Measured properties

Q: What band gap has been measured for CdS (film, approximate value, solar cell buffer layer)?
A: 2.4 eV.

Task: give the experimental result for Si (Fd-3m, diamond, 0 K).
Answer: band gap 1.2 eV